composition & method & static permittivity \\
\hline
Sr7Ce2Ti10O31 (ceramic, microwave frequency) & experiment & 157 \\
Al2O3 (ceramic, 99% alumina, at 1 GHz, 298 K) & experiment & 9.1 \\
Ta2O5 (film, anodized capacitor dielectric) & experiment & 22 \\
GaSb (zincblende, 298 K) & experiment & 15.7 \\
MgAl2O4 (Fd-3m, spinel) & experiment & 8.6 \\
LiYbW2O8 (ceramic, microwave frequency) & experiment & 19.7 \\
(CaTiO3)0.66(LaAlO3)0.34 (ceramic, perovskite, at microwave frequency) & experiment & 44 \\
Na0.5K0.5NbO3 (film, approximate, 1 kHz to 1 MHz, c-axis oriented film on quartz) & experiment & 200 \\
Mn(NH4)2(SO4)2(H2O)6 (along c) & experiment & 4.61 \\
CoFe2O4 (Fd-3m, polycrystal, inverse spinel, approximate, at 6.6 cm wavelength, 298 K) & experiment & 10 \\
Pb0.45Ca0.55Fe0.5Nb0.5O3 (ceramic, perovskite, at microwave frequency) & experiment & 91 \\
Ca0.6La0.4Ti0.6Ga0.4O3 (ceramic, at microwave frequency) & experiment & 45 \\